Laboratory data

| compound | saturation moment per atom [μB], lab-measured |
|---|---|
| Y2Fe14B (at 14 T, 4.2 K) | 1.81 |